Measured properties

composition, source, linear thermal expansion coefficient [10⁻⁶/K]
Mg (100 K), experimental, 15.6